Experimental results

[experimental] HoBa2Cu3O6.71 (orthorhombic, as prepared under 1 atm O2): unit cell = a = 3.82 Å, b = 3.89 Å, c = 11.67 Å
[experimental] CeN (Fm-3m, NaCl type, 298 K): unit cell = a = 5.02 Å
[experimental] Yb11Ni60C6 (Im-3m, cubic): unit cell = a = 12.43 Å
[experimental] PrB4 (P4/mbm, tetragonal): unit cell = a = 7.24 Å, c = 4.12 Å
[experimental] Mn3.48Zn2.99Mg0.53(CO3)2(OH)10 (loseyite, A2/a setting): unit cell = a = 16.41 Å, b = 5.54 Å, c = 15.15 Å
[experimental] NdGaO3 (orthorhombic perovskite): unit cell = a = 5.43 Å, b = 5.5 Å, c = 7.71 Å
[experimental] PuSn3 (Pm-3m, Cu3Au type): unit cell = a = 4.63 Å
[experimental] Ti0.21Co0.79 (cubic TiCo3): unit cell = a = 3.61 Å
[experimental] K2Cu2GeS4 (monoclinic): unit cell = a = 7.06 Å, b = 5.43 Å, c = 11.04 Å
[experimental] PrTiO2N (orthorhombic perovskite): unit cell = a = 5.55 Å, b = 7.81 Å, c = 5.55 Å
[experimental] CuNdO2 (R-3m, delafossite): unit cell = a = 3.71 Å, c = 17.09 Å
[experimental] Mn11Si19 (P-4n2): unit cell = a = 5.52 Å, c = 48.2 Å
[experimental] HoMg2 (P63/mmc, MgZn2 type (C14)): unit cell = a = 6.01 Å, c = 9.76 Å
[experimental] Br (orthorhombic, Bmab axis setting, 123 K): unit cell = a = 6.67 Å, b = 8.72 Å, c = 4.48 Å
[experimental] PbSO4 (anglesite, formed by heating natural sphalerite in air, 948 K): unit cell = a = 8.65 Å, b = 5.45 Å, c = 7.03 Å
[experimental] Rb5Si46 (Pm-3n, powder, type I clathrate): unit cell = a = 10.27 Å
[experimental] MgSiO3 (clinoenstatite): unit cell = a = 9.62 Å, b = 8.82 Å, c = 5.2 Å
[experimental] Rb0.27WO3 (P63/mcm, hexagonal tungsten bronze): unit cell = a = 7.39 Å, c = 7.52 Å
[experimental] CaF2: unit cell = a = 5.4 Å
[experimental] TmMnO3 (hexagonal): unit cell = a = 6.09 Å, c = 11.37 Å
[experimental] C (Fd-3m, diamond, 293 K): unit cell = a = 3.57 Å
[experimental] BaY0.5Ta0.5O3 ((NH4)3FeF6 type): unit cell = a = 8.43 Å
[experimental] CdGa2Se4 (I-4, thiogallate type (defect chalcopyrite)): unit cell = c = 10.8 Å
[experimental] PbAlF3(OH)2 (artroeite): unit cell = a = 6.26 Å, b = 6.79 Å, c = 5.05 Å